Laboratory data

[measured] Ba(IO3)2(H2O) (298 K): formation enthalpy = -1340 kJ/mol
[measured] Ti0.88Al0.12 (P63/mmc, hcp, 300 K): formation enthalpy = -14 kJ/mol
[measured] Al2Si2O7 (metakaolinite, 298 K): formation enthalpy = -3340 kJ/mol
[measured] GaSe (298 K): formation enthalpy = -146 kJ/mol
[measured] MnS2 (cubic, 298 K): formation enthalpy = -207 kJ/mol
[measured] TiBr4 (Pa-3, D1_1, 298 K): formation enthalpy = -620 kJ/mol
[measured] As2O3 (298 K): formation enthalpy = -657 kJ/mol
[measured] SbCl3 (298 K): formation enthalpy = -382 kJ/mol
[measured] TaCl3 (298 K): formation enthalpy = -554 kJ/mol
[measured] CaCO3 (298 K): formation enthalpy = -1210 kJ/mol
[measured] UO3 (298.15 K): formation enthalpy = -1220 kJ/mol
[measured] HgTe (298 K): formation enthalpy = -32 kJ/mol
[measured] CuSeO3 (298.15 K): formation enthalpy = -387 kJ/mol
[measured] Mn2SiO4 (orthorhombic, 298 K): formation enthalpy = -1730 kJ/mol
[measured] Zr(HPO4)2(H2O) (amorphous, 298 K): formation enthalpy = -3440 kJ/mol
[measured] EuCl2 (298 K): formation enthalpy = -824 kJ/mol
[measured] ScBr3 (298 K): formation enthalpy = -744 kJ/mol
[measured] Cr2O3 (R-3c, corundum, 298 K): formation enthalpy = -1130 kJ/mol
[measured] SeO2 (298 K): formation enthalpy = -225 kJ/mol
[measured] Ta2O5 (298 K): formation enthalpy = -2090 kJ/mol
[measured] NaO2 (298 K): formation enthalpy = -261 kJ/mol
[measured] AgI (298.15 K): formation enthalpy = -62 kJ/mol
[measured] GaAs (F-43m, zincblende): formation enthalpy = -74 kJ/mol
[measured] CaSO4(H2O)2 (C2/c, gypsum, 298.15 K): formation enthalpy = -2020 kJ/mol